Values from experiment

Li7Sn2 (relative to BaSnO3, 4h site, for Sn, 298 K) was studied experimentally, and its isomer shift equals 1.95 mm/s. Fe6(OH)12CO3 (green rust one, GR1(CO3), relative to alpha-Fe; Fe(II) site D1; interlayer water omitted from formula, for Fe, 78 K) was studied experimentally, and its isomer shift equals 1.27 mm/s. Fe3(PO4)2(H2O)8 (relative to iron metal, Fe site 2, for Fe, 295 K) was studied experimentally, and its isomer shift equals 1.23 mm/s. As measured, Eu2FeNbO7 (powder, distorted pyrochlore, relative to alpha-Fe; inner doublet, one of three Fe sites, for Fe, 298 K) is found to have an isomer shift of 0.38 mm/s. As measured, SiI4 (129I, relative to ZnTe, for I) is found to have an isomer shift of 0.26 mm/s. FeTiO3 (R-3, ilmenite, Fe2+, relative to metallic iron, for Fe, 298 K) was studied experimentally, and its isomer shift equals 1.1 mm/s. Ba0.4La0.6CoO3 (relative to Fe metal; low-energy line, low-spin trivalent and tetravalent sites, for Fe, 577 K) was studied experimentally, and its isomer shift equals -0.11 mm/s. As measured, Fe2O3 (against 310 stainless steel, for Fe, 298 K) is found to have an isomer shift of 0.47 mm/s. As measured, Fe(OH)2 (relative to sodium nitroprusside (SNP), for Fe) is found to have an isomer shift of 1.44 mm/s. As measured, FeN0.105 (Fm-3m, austenite, vs alpha-Fe at room temperature; Fe with no near N neighbours (ordered-model fit), for Fe) is found to have an isomer shift of -0.11 mm/s. Eu2Mg17 (relative to EuF3/SmF3; second of two listed values, for Eu) was studied experimentally, and its isomer shift equals -11.2 mm/s. As measured, Ca2.4Th0.6Zr2Fe2.93O12 (I41/acd, tetragonal garnet, relative to alpha-Fe, tetrahedral T1 site, for Fe) is found to have an isomer shift of 0.246 mm/s. Fe12Sb12O32S2 (versiliaite, Fe3+, relative to metallic iron at 298 K, for Fe, 298 K) was studied experimentally, and its isomer shift equals 0.25 mm/s. As measured, EuB6 (151Eu, Eu2+, against Eu2O3, for Eu, 4.2 K) is found to have an isomer shift of -13.56 mm/s. Pt0.3Cu0.7 (99 keV transition, relative to Pt metal, for Pt, 4.2 K) was studied experimentally, and its isomer shift equals -0.72 mm/s. As measured, Th7Fe3 (relative to Fe metal at room temperature, average over Fe sites, for Fe, 298 K) is found to have an isomer shift of -0.22 mm/s. As measured, LaFeO3 (perovskite, relative to Fe foil, high-spin Fe3+, for Fe, 300 K) is found to have an isomer shift of 0.39 mm/s. As measured, Na4Fe(CN)5(NO2) (centre shift relative to sodium nitroprusside, low-spin Fe(II), for Fe) is found to have an isomer shift of 0.26 mm/s. As measured, SnTe (relative to SnO2, for Sn) is found to have an isomer shift of 3.33 mm/s. As measured, NaMg1.6Fe1.4Al6(BO3)3Si6O18(OH)4 (R3m, tourmaline (dravite-schorl), against Fe metal; Fe2+ at Y site, doublet of 12.1% area, for Fe, 298 K) is found to have an isomer shift of 1.16 mm/s. ICl (129I resonance, relative to ZnTe source, for I, 80 K) was studied experimentally, and its isomer shift equals 1.73 mm/s. Fe3O4 (against chromium source; A sites, for Fe, 300 K) was studied experimentally, and its isomer shift equals 0.46 mm/s. Fe2F5(H2O)7 (Fe3+ in FeF5(OH2) octahedra, relative to metallic iron at RT, for Fe, 297 K) was studied experimentally, and its isomer shift equals 0.393 mm/s. As measured, FeSO4(H2O)4 (rozenite, relative to metallic Fe, octahedral Fe2+ site, for Fe, 298 K) is found to have an isomer shift of 1.27 mm/s.